Values from experiment

According to lab measurements, ZnS (F-43m, sphalerite, natural gem, from specific gravity) has a density of 4.09 g/cm³.
In the laboratory, LiNbO3 (corundum, 298 K) shows a density of 4.65 g/cm³.
In the laboratory, GaSb (solid at melting point, 985 K) shows a density of 5.6 g/cm³.
According to lab measurements, Na2B4O5(OH)4(H2O)8 (C2/c, borax) has a density of 1.7 g/cm³.
In the laboratory, (NH4)2S2O3 (C2/m) shows a density of 1.68 g/cm³.
According to lab measurements, CoAl2O4 (Fd-3m, spinel) has a density of 4.44 g/cm³.
In the laboratory, CdO (Fm-3m, rock-salt) shows a density of 8.15 g/cm³.
According to lab measurements, Fe3(AsO4)2(H2O)8 (C2/m, parasymplesite, calculated from X-ray cell) has a density of 3.043 g/cm³.
According to lab measurements, Na2S2O7 (298 K) has a density of 2.66 g/cm³.
According to lab measurements, Fe3Al2(SiO4)3 (almandine) has a density of 4.18 g/cm³.
In the laboratory, Zn3(AsO4)2(H2O)8 (köttigite, synthetic crystals, 288 K) shows a density of 3.309 g/cm³.
According to lab measurements, IrBiS (pyrite-type derivative, ordered, 298 K) has a density of 12.41 g/cm³.